Reported measurements

| formula | magnetic order, measured |
|---|---|
| Cr0.9393Fe0.0553Mn0.0054 (bcc) | antiferromagnetic |
| Cr (complex antiferromagnetic structure) | antiferromagnetic |
| CaMnO3 | antiferromagnetic |
| UNiGa | antiferromagnetic |
| CuFe0.7Cr1.3O4 (spinel) | ferrimagnetic |
| UNiGa (ZrNiAl type) | antiferromagnetic |
| CeCuSn (P63/mmc, CaIn2 type) | antiferromagnetic |
| MnS (NaCl type) | antiferromagnetic |
| KMn0.25Ni0.75F3 | antiferromagnetic |
| YbMnO3 (P63cm, hexagonal, Mn spins) | antiferromagnetic |
| EuPdSn (Pnma, TiNiSi type) | antiferromagnetic |
| NdNiC2 | antiferromagnetic |
| Sm (very low temperature) | antiferromagnetic |
| SmTi2Al20 (Fd-3m, CeCr2Al20 type, q = 0 ordering) | antiferromagnetic |
| Mn3GaN (antiperovskite, Gamma5g spin structure) | antiferromagnetic |
| BaFe2As2 | antiferromagnetic |
| Sr2FeMoO6 (perovskite, Fe/Mo ordered) | ferrimagnetic |
| Fe72Al18Si10 (Im-3m, powder, bcc, disordered, mechanically alloyed, 298 K) | ferromagnetic |
| Dy (below 85 K; helical between 85 and 178 K) | ferromagnetic |
| Bi2Sr2CaCu2O8 (undoped insulating parent, no excess oxygen) | antiferromagnetic |
| La0.67Ba0.33Mn0.95Ti0.05O3 (film, epitaxial film on SrTiO3) | ferromagnetic |
| Fe80P13C7 (amorphous, melt-quenched metallic glass) | ferromagnetic |
| DyTiO3 (Pnma, perovskite, FxCy configuration) | ferrimagnetic |
| FeTiO3 | antiferromagnetic |
| Er (P63/mmc, hcp, conical, net moment along c) | ferromagnetic |
| Nd(Co0.89Fe0.11)9Si2 (I41/amd, polycrystal, BaCd11-derived tetragonal) | ferromagnetic |
| Cs2MnCl4(H2O)2 | antiferromagnetic |
| Ba2NiReO6 (B-site ordered perovskite) | ferrimagnetic |
| Dy (spiral antiferromagnetic at higher temperature) | ferromagnetic |
| UFe10Si2 (I4/mmm, ThMn12 type) | ferromagnetic |
| Fe0.5Mn0.5 (γ, fcc, disordered alloy) | antiferromagnetic |
| BiFeO3 (R3c, rhombohedral distorted perovskite, incommensurate spin modulation, period about 62 nm) | antiferromagnetic |